compound & method & piezoelectric coefficient d33 [pC/N] \\
\hline
Bi0.47Na0.47Ba0.06TiO3 (ceramic, poled, sintered at 1200 C for 2 h) & experiment & 125 \\
CdSe (hexagonal, class 6mm) & experiment & 7.8 \\
(K0.485Na0.485Li0.03)(Nb0.80Ta0.20)O3 (ceramic, tetragonal perovskite, textured) & experiment & 373 \\
PbMg0.2367Nb0.4733Ti0.29O3 ([001] poled, small signal) & experiment & 1540 \\
Pb3ZnNb2O9 (rhombohedral, field along [111] polar axis, saturated region, along [111]) & experiment & 83 \\
Bi0.36Pb0.64Sc0.36Ti0.64O3 (ceramic, perovskite, poled ceramic near morphotropic phase boundary) & experiment & 460 \\
Na0.776K0.024Ba0.2Nb0.72Sb0.08Ti0.2O3 (ceramic) & experiment & 54 \\
(Pb(Mg0.3333Nb0.6667)O3)0.67(PbTiO3)0.33 (ceramic) & experiment & 690 \\
((Na0.5K0.5)(Nb0.93Sb0.07)O3)0.96(BaZrO3)0.02((Bi0.5Ag0.5)ZrO3)0.02 (ceramic, 001-textured, F001 98%) & experiment & 805 \\